## SiO2 (P3221, (01-10) face, α-quartz, cube corner tip, 5000 uN load)
Measured results
nanoindentation hardness: 16.2 GPa

## SiO2 (amorphous, film, ion-beam sputtered, 150 nm on fused silica)
Measured results
nanoindentation hardness: 8.7 GPa